## Nd2S3
Measured results
melting point: 2480 K

## FeCl3 (hexagonal)
Measured results
melting point: 580 K

## NbBe12
Measured results
melting point: 1960 K

## Tl2S (trigonal)
Measured results
melting point: 722 K

## ScB12 (congruent)
Measured results
melting point: 2320 K

## Zr0.85Y0.15O1.925
Measured results
melting point: 3000 K

## Ta4HfC5 (Fm-3m, NaCl type)
Measured results
melting point: 4260 K

## SiO2 (β-cristobalite)
Measured results
melting point: 2000 K